Researchers measured SiC (alpha, 300 K) and found that its hole mass is 1 m_e.
When Si (300 K) is measured, the hole mass is 0.49 m_e.
When Pb0.7Sn0.3Te (1.3e+17 carriers per cm³, p-type, cyclotron mass at Fermi level, transverse, 4.2 K) is measured, the hole mass is 0.0115 m_e.
Researchers measured TlBr (polaron mass, X point, parallel to 100, along [100]) and found that its hole mass is 0.55 m_e.
When InAs (density-of-states) is measured, the hole mass is 0.33 m_e.
When Si (approximate, anisotropy ignored, light holes) is measured, the hole mass is 0.16 m_e.
When PbSe (band curvature mass, transverse) is measured, the hole mass is 0.047 m_e.
When Hg0.839Cd0.161Te (9.4e+14 carriers per cm³, n-type, heavy hole along [100], heavy holes) is measured, the hole mass is 0.28 m_e.
Researchers measured GaSb (classical mass from Luttinger parameters, light holes) and found that its hole mass is 0.046 m_e.
Researchers measured ZnTe (F-43m, zincblende, light holes) and found that its hole mass is 0.17 m_e.
Researchers measured GaSb (F-43m, zinc blende, light holes, 300 K) and found that its hole mass is 0.056 m_e.
When Bi2Te3 (density-of-states, single ellipsoid, upper valence band edge) is measured, the hole mass is 0.106 m_e.
Researchers measured Ge (light holes, 300 K) and found that its hole mass is 0.042 m_e.
When Ge (Fd-3m, diamond, heavy holes) is measured, the hole mass is 0.29 m_e.
When In0.53Ga0.47As (parallel to [001], heavy holes) is measured, the hole mass is 0.465 m_e.
When CuInSe2 (I-42d, chalcopyrite, assuming isotropic parabolic bands, light holes) is measured, the hole mass is 0.092 m_e.
When PbS (Fm-3m, cubic, longitudinal) is measured, the hole mass is 0.105 m_e.
Researchers measured Ge (field along [111], light holes, 1.5 K) and found that its hole mass is 0.043 m_e.
When CdTe (approximate value, heavy holes) is measured, the hole mass is 0.8 m_e.
When InSb (cubic (Td), heavy holes) is measured, the hole mass is 0.4 m_e.
Researchers measured ZnTe (298 K) and found that its hole mass is 0.65 m_e.
Researchers measured InP (F-43m, zincblende, along [100], heavy holes) and found that its hole mass is 0.53 m_e.
When Bi2Se3 (R-3m, cyclotron mass, B perpendicular to c) is measured, the hole mass is 0.25 m_e.
When InSb (mean over directions, heavy holes) is measured, the hole mass is 0.4 m_e.